As measured, CoSi (293 K) is found to have a resistivity of 86 μΩ cm.
As measured, NbCoSb (F-43m, polycrystal, 6.1e+21 carriers per cm³, half-Heusler, hot pressed at 1100 C, 94% dense, 298 K) is found to have a resistivity of 311 μΩ cm.
As measured, UBe13 (polycrystal, 4.2 K) is found to have a resistivity of 130 μΩ cm.
As measured, Ba (99.5% purity, 500 K) is found to have a resistivity of 72.4 μΩ cm.